Task: give the experimental result for DyCo3FeB (6i2 site, for Fe, 85 K).
Answer: hyperfine field 15.3 T

Q: What hyperfine field has been measured for Fe0.99W0.01 (dilute 178Hf impurity from 178W decay in Fe host, for Hf, 4.2 K)?
A: 60.6 T.